Experimental results

[experimental] Al2S3 (α): density = 2.32 g/cm³
[experimental] Al2O3 (trigonal, 900 K): density = 3.9302 g/cm³
[experimental] Na3SbS4(H2O)9: density = 1.8 g/cm³
[experimental] Sm2O3 (B, monoclinic): density = 7.74 g/cm³
[experimental] NaAlH4 (X-ray density, tetragonal): density = 1.27 g/cm³
[experimental] CsMnBr3 (P63/mmc, CsNiCl3 type, 298 K): density = 4.3 g/cm³
[experimental] Mn4Mg(AsO4)2(OH)4(H2O)4 (P21/c, akrochordite): density = 3.26 g/cm³
[experimental] SmSI (R-3m, rhombohedral): density = 5.27 g/cm³
[experimental] Ir (Fm-3m, fcc, uncertain, 298 K): density = 22.42 g/cm³
[experimental] Al3Nb (tetragonal): density = 4.54 g/cm³
[experimental] Ca3(PO4)2 (whitlockite, calculated from X-ray cell): density = 3.15 g/cm³
[experimental] B(OH)3 (sassolite): density = 1.5172 g/cm³
[experimental] Mn7SbAsO12 (manganostibite): density = 4.95 g/cm³
[experimental] NbBr4 (orthorhombic): density = 4.65 g/cm³
[experimental] Al (773 K): density = 2.62 g/cm³
[experimental] (UO2)2(SO4)2(H2O)5 (P21/c, shumwayite, calculated from X-ray cell): density = 3.831 g/cm³